Reported measurements

CsCl (at 589 nm, cation coordination 6, mean if anisotropic) was studied experimentally, and its refractive index equals 1.534.
As measured, TlAl(SO4)2(H2O)12 (Pa-3, at 589 nm, cubic alum) is found to have a refractive index of 1.4975.
ZnO (powder, average over orientations) was studied experimentally, and its refractive index equals 2.01.
Al2O3 (at 633 nm, sapphire, in the basal plane) was studied experimentally, and its refractive index equals 1.768.